Mn0.08Ti0.92 (β, interdiffusion, for Mn, 1103 to 1463 K) by measurement -> activation energy of diffusion 35 kcal/mol
Cu (chemical diffusion, dilute solute, for H, 703 to 923 K) by measurement -> activation energy of diffusion 9.2 kcal/mol
CoCr2O4 (for Cr, 1273 to 1673 K) by measurement -> activation energy of diffusion 85 kcal/mol
Zn0.99Cu0.01 (for Zn, in the basal plane) by measurement -> activation energy of diffusion 26 kcal/mol
SiO2 (amorphous, for He, 357 to 573 K) by measurement -> activation energy of diffusion 5.6 kcal/mol
Fe (γ, chemical diffusion, 0-0.7 at.% Ti, for Ti, 1348 to 1498 K) by measurement -> activation energy of diffusion 60 kcal/mol
UO2 (ceramic, plate, 97% dense, annealed in H2/He, apparent, for Xe, 1073 to 1573 K) by measurement -> activation energy of diffusion 72 kcal/mol
Ti (Im-3m, polycrystal, β, for Zr, 1193 to 1773 K) by measurement -> activation energy of diffusion 35 kcal/mol
U (β, chemical diffusion, for H, 971 to 1023 K) by measurement -> activation energy of diffusion 3.6 kcal/mol
Li (polycrystal, 92.5% purity, for In, 353 to 448 K) by measurement -> activation energy of diffusion 16 kcal/mol
Fe0.9848Mo0.0152 (14C tracer, for C, 773 to 1073 K) by measurement -> activation energy of diffusion 34 kcal/mol
Nb0.15Ti0.85 (polycrystal, for Nb, 1123 to 1573 K) by measurement -> activation energy of diffusion 39 kcal/mol
Fe0.858Mn0.142 (γ, 0.02 wt% C, for Mn, 1353 to 1723 K) by measurement -> activation energy of diffusion 65 kcal/mol
Ti (β, for H, 873 to 1273 K) by measurement -> activation energy of diffusion 6.6 kcal/mol
Fe0.85Pt0.15 (polycrystal, for Pt, 1053 to 1693 K) by measurement -> activation energy of diffusion 63 kcal/mol
Cu0.84Al0.16 (for Al, 973 to 1173 K) by measurement -> activation energy of diffusion 48 kcal/mol
Fe0.8Pd0.2 (polycrystal, for Fe, 1373 to 1523 K) by measurement -> activation energy of diffusion 65 kcal/mol
Fe0.8185Mn0.1815 (polycrystal, for Fe, 1263 to 1573 K) by measurement -> activation energy of diffusion 67 kcal/mol
Ti (polycrystal, beta, high-energy term of two-exponential fit, for Fe, 1173 to 1873 K) by measurement -> activation energy of diffusion 55 kcal/mol
Cr0.02Fe0.98 (polycrystal, for Cr, 1073 to 1673 K) by measurement -> activation energy of diffusion 58 kcal/mol
NiO (interdiffusion Cr2O3-NiO, impurity-controlled vacancies, migration energy, for Cr, 1603 to 1853 K) by measurement -> activation energy of diffusion 55 kcal/mol
NaCl (high temperature, intrinsic region, for Na) by measurement -> activation energy of diffusion 42 kcal/mol
Cd (for Ag, in the basal plane, 473 to 583 K) by measurement -> activation energy of diffusion 25 kcal/mol
KAlSi3O8 (orthoclase, Or94 composition, for K, 873 to 1073 K) by measurement -> activation energy of diffusion 68 kcal/mol